Values from experiment

As measured, SnSe (orthorhombic, along c) is found to have an electronic permittivity of 16.
GaSe (high frequency) was studied experimentally, and its electronic permittivity equals 7.4.
LiCl was studied experimentally, and its electronic permittivity equals 2.7.
CaTiO3 was studied experimentally, and its electronic permittivity equals 5.3.
ZnS (square of refractive index) was studied experimentally, and its electronic permittivity equals 5.1.
CdSe (from reflectivity near 600 cm-1) was studied experimentally, and its electronic permittivity equals 5.8.
As measured, CsCl is found to have an electronic permittivity of 2.7.
As measured, LiF (cubic) is found to have an electronic permittivity of 2.
As measured, ZnO (square of refractive index) is found to have an electronic permittivity of 4.
As measured, CaF2 (Fm-3m, fluorite) is found to have an electronic permittivity of 2.
As measured, FeO (Fm-3m, rocksalt, nonstoichiometric Fe1-xO) is found to have an electronic permittivity of 9.6.
As measured, Ga2O3 (square of refractive index) is found to have an electronic permittivity of 3.7.
HfS2 (P-3m1, CdI2 type, in the basal plane, 298 K) was studied experimentally, and its electronic permittivity equals 5.3.
As measured, CdTe (300 K) is found to have an electronic permittivity of 7.1.
As measured, In2O3 (film, sputtered on unheated polyester) is found to have an electronic permittivity of 3.5.
CsI (290 K) was studied experimentally, and its electronic permittivity equals 3.
As measured, KBr is found to have an electronic permittivity of 2.3.
CdSiAs2 (I-42d, chalcopyrite, in the basal plane) was studied experimentally, and its electronic permittivity equals 12.
Pb6Sb14S27 (295 K) was studied experimentally, and its electronic permittivity equals 6.
As measured, CdCr2Se4 (spinel, 79 K) is found to have an electronic permittivity of 9.
As measured, NaF (square of refractive index, labelled sodium D line) is found to have an electronic permittivity of 1.7.
SnSe (orthorhombic, along b) was studied experimentally, and its electronic permittivity equals 17.
As measured, ZnS is found to have an electronic permittivity of 5.
KCl (from n squared) was studied experimentally, and its electronic permittivity equals 2.2.